| composition | static permittivity, experimental |
|---|---|
| Pb0.8Sn0.2Te (film, 2e+17 carriers per cm³, n-type, at 9 GHz, epitaxial layer, 300 K) | 230 |
| TeO2 (paratellurite, constant stress (unclamped), in the basal plane) | 22.9 |
| Ca(Li0.3333Nb0.6667)0.5Ti0.5O3 (ceramic, microwave frequency) | 55.2 |
| Sm(Mg0.5Ti0.5)O3 (ceramic, at microwave frequency) | 25 |
| CaLi0.3Nb0.6Ti0.1O3 (ceramic, microwave frequency, oxygen-deficient (O3-delta)) | 35 |
| BaSO4 (barite, principal axis 3) | 7.7 |
| KBr (dc, 298 K) | 4.9 |
| HgTe (F-43m, zincblende, 300 K) | 20.5 |
| Ba2La2TiNb2O12 (ceramic, at microwave frequencies) | 44.2 |
| K0.5Na0.5NbO3 (ceramic, at 100 kHz) | 420 |
| MgCO3 (at 200 kHz, 291 K) | 8.1 |
| SrTiO3 (amorphous, film, approximate) | 20 |
| SiO2 (amorphous, glass, 1e2 to 1e10 Hz, 298 K) | 3.78 |
| ZnO | 10.9 |
| KSr2Nb5O15 (approximate, in the basal plane, 298 K) | 1200 |
| Zr0.91Sn0.09TiO4 (ceramic, cation-ordered, at 9.3 GHz) | 36 |
| Al2O3 (ceramic, at 1 MHz, substrate ceramic, 298 K) | 9.2 |
| LiCl | 12 |
| LiNbO3 (trigonal, unclamped (constant stress), in the basal plane) | 84 |
| Sr3Ti2O7 (ceramic, microwave frequency) | 58 |
| SiC (F-43m, zincblende, low frequency) | 9.72 |
| CuCl | 7.9 |
| Ba8Ta6Ni0.5Mg0.5O24 (ceramic, microwave frequency) | 26.6 |
| TiO2 (film, anodized, at 1 kHz, 298 K) | 50 |
| Ba0.5La0.5Mg0.25Ti0.75O3 (ceramic, microwave frequency) | 60.9 |
| CaSO4 (anhydrite) | 6.09 |
| SiC (P63mc, 4H, at 100 kHz-1 MHz, along c, 298 K) | 10.32 |
| K0.47Na0.47Li0.05Ag0.01Nb0.95Ta0.05O3 (ceramic, perovskite, at 1 kHz, 298 K) | 870 |
| Ba8ZnTa6O24 (ceramic, hexagonal perovskite, microwave frequency, sintered at 1350 C) | 30.5 |
| Bi0.51La0.09Pb0.4Fe0.6Ti0.4O3 (ceramic, at 1 kHz, conventional solid state reaction) | 500 |
| Ba3ZnTa2O9 (ceramic, microwave frequency, 1 mol% Mn added) | 30 |
| CdSe | 9.4 |